{"formula": "CoU6 (D2_c)", "source": "measured", "superconducting temperature [K]": 2.29}
{"formula": "MoN (hexagonal)", "source": "measured", "superconducting temperature [K]": 15}
{"formula": "Nd1.85Ce0.15CuO4 (I4/mmm, T' (0201), electron-doped, slightly oxygen-deficient (O4-y, y not stated))", "source": "measured", "superconducting temperature [K]": 24}
{"formula": "La2CuO4.1 (Fmmm, electrochemically oxidised, oxygen excess approximately 0.1)", "source": "measured", "superconducting temperature [K]": 40}